composition & method & bond length [Å] \\
\hline
YBa2Cu3O6 (P4/mmm, tetragonal, Y-O(3) bond, for Y-O) & experiment & 2.399 \\
La0.95Zn0.05FeO3 (orthorhombic perovskite, Fe-O1 bond, for Fe-O) & experiment & 1.9991 \\
Mg3Al2Si3O12 (Ia-3d, garnet, mean over the polyhedron, for Si-O) & experiment & 1.63 \\
InAs (for In-As) & experiment & 2.61 \\